As measured, PbS (298 K) is found to have an elastic constant C44 of 27 GPa.